{"formula": "NaMgF3 (orthorhombic perovskite, 298 K)", "source": "experimental", "elastic constant C13 [GPa]": 45}
{"formula": "SiO2 (quartz, trigonal, 298 K)", "source": "experimental", "elastic constant C13 [GPa]": 12}
{"formula": "Na0.47Ca0.53Al1.53Si2.47O8 (plagioclase, twinned natural crystal, treated as monoclinic)", "source": "experimental", "elastic constant C13 [GPa]": 44}
{"formula": "TiO2 (P42/mnm, rutile)", "source": "experimental", "elastic constant C13 [GPa]": 148}
{"formula": "LiGaO2 (orthorhombic)", "source": "experimental", "elastic constant C13 [GPa]": 28}